Experimental results

In the laboratory, Nb (dilute 57Fe impurity in host metal, relative to metallic iron, for Fe, 298 K) shows an isomer shift of -0.026 mm/s. In the laboratory, NpF3 (relative to NpO2, for Np, 4.2 K) shows an isomer shift of 41 mm/s.